Values from experiment

Experiment gives Al2O3 (α, corundum) a band gap of 8.3 eV.

Experiment gives Ru2Si3 (Pbcn, orthorhombic, resistivity vs temperature) a band gap of 1.19 eV.

Experiments find that Mg2Sn (Fm-3m, antifluorite, 0 K) has a band gap of 0.35 eV.

Experiments find that Al2O3 (film, approximate value) has a band gap of 8.0 eV.

Experiment gives ZnO a band gap of 3.32 eV.

Experiments find that AgInTe2 (thermal gap, 300 K) has a band gap of 0.89 eV.

Experiment gives GaSb (F-43m, zincblende, direct, 300 K) a band gap of 0.7 eV.

Experiment gives ZnO (P63mc, wurtzite, optical) a band gap of 3.3 eV.

Experiment gives GaSb (F-43m, zincblende, direct, 0 K) a band gap of 0.8 eV.

Experiment gives AgInS2 (I-42d, chalcopyrite, direct, at unspecified low temperature, electroreflectance) a band gap of 1.9 eV.

Experiment gives AgCl a band gap of 3.0 eV.

Experiments find that ZnIn2Se4 (one of three discrepant reported values) has a band gap of 1.95 eV.